Task: give the experimental result for FeSe2 (Pnnm, at 580 nm, ferroselite, R2, higher of two polarisations).
Answer: reflectance 53.8 %

Q: What reflectance has been measured for Ti (at 1500 nm, electron-beam melted, polished, rms roughness 0.18 um, 298 K)?
A: 60.5 %.

Q: What reflectance has been measured for Ag (film, at 650 nm, chemically deposited)?
A: 94.7 %.

Task: give the experimental result for Au (film, at 220 nm, fresh vacuum-evaporated surface).
Answer: reflectance 27.5 %

Q: What reflectance has been measured for AgBiS2 (at 580 nm, matildite, R1, lower reflectance in polished section)?
A: 42.2 %.

Q: What reflectance has been measured for CuS (P63/mmc, covellite, red light, in the basal plane)?
A: 10 %.

Q: What reflectance has been measured for Ni3S4 (at 546 nm, polydymite)?
A: 46 %.

Q: What reflectance has been measured for Sb (at 4000 nm)?
A: 68 %.

Task: give the experimental result for Bi2S3 (at 600 nm, bismuthinite, natural mineral, unpolarised, mean of many measurements).
Answer: reflectance 43.1 %

Task: give the experimental result for NiSe (at 640 nm, mäkinenite, R2, polished section).
Answer: reflectance 51.9 %

Task: give the experimental result for Ag8GeS6 (at 640 nm, argyrodite, orthorhombic, natural mineral, may contain Sn).
Answer: reflectance 24.8 %

Q: What reflectance has been measured for Cu2S (chalcocite, white light, in air, polished section)?
A: 31.5 %.

Task: give the experimental result for Ag2Te (at 650 nm, hessite, monoclinic).
Answer: reflectance 39 %

Task: give the experimental result for AsSbS3 (P21/c, at 640 nm, getchellite, R1, lower of two polarisations).
Answer: reflectance 24.9 %

Q: What reflectance has been measured for GaAs (at 10600 nm, mainly polished surfaces, 298 K)?
A: 28 %.

Q: What reflectance has been measured for Au (film, at 600 nm, fresh vacuum-evaporated surface)?
A: 91.9 %.

Task: give the experimental result for Mg (at 600 nm, polished surface, 293 K).
Answer: reflectance 87.5 %

Q: What reflectance has been measured for Al (film, at 1500 nm, fresh vacuum-deposited surface)?
A: 96.8 %.

Q: What reflectance has been measured for Cr (at 600 nm, mainly polished surfaces, 298 K)?
A: 55 %.

Q: What reflectance has been measured for GaAs (at 1000 nm, wavelength approximate)?
A: 30.8 %.

Task: give the experimental result for NaCl (at 52000 nm, reststrahlen maximum).
Answer: reflectance 82 %

Q: What reflectance has been measured for Ni (at 10000 nm, polished plate, 5 deg incidence, 298 K)?
A: 94 %.

Task: give the experimental result for Sb2S3 (stibnite, green light, along c).
Answer: reflectance 44 %

Q: What reflectance has been measured for SiO2 (at 1060 nm, 298 K)?
A: 4 %.